UO2 (Fm-3m, fluorite, 293 K) by measurement -> Grüneisen parameter 2.2
AgBr (Fm-3m, rock salt, 298 K) by measurement -> Grüneisen parameter 2.354
Ar (solid, free-standing crystal, 0 K) by measurement -> Grüneisen parameter 2.73
Si3N4 by measurement -> Grüneisen parameter 0.6
PuO2 (Fm-3m, ceramic, fluorite, corrected to full density, 300 K) by measurement -> Grüneisen parameter 1.97
Kr (Fm-3m, fcc, low-temperature limit) by measurement -> Grüneisen parameter 2.6
PbS (Fm-3m, NaCl type) by measurement -> Grüneisen parameter 2
NaCl (800 K) by measurement -> Grüneisen parameter 1.76
Nb0.55Rh0.45 (amorphous) by measurement -> Grüneisen parameter 1.57
ZrSiO4 (I41/amd, zircon, from thermal expansion, bulk modulus and specific heat) by measurement -> Grüneisen parameter 0.99
Mo (heat capacity taken from Debye model, 298 K) by measurement -> Grüneisen parameter 1.63
RbBr (Fm-3m, NaCl structure, high-temperature limit) by measurement -> Grüneisen parameter 1.46
Ni (from cV/beta extrapolated to 0 K) by measurement -> Grüneisen parameter 1.95
Cu (Fm-3m, fcc) by measurement -> Grüneisen parameter 2
Y2O3 (bcc, high-temperature value) by measurement -> Grüneisen parameter 1.09
W (298 K) by measurement -> Grüneisen parameter 1.7